## Ba0.75Sr0.25RuO3 (P63/mmc, 6H)
Experimental results
unit cell: a = 5.69 Å, c = 13.95 Å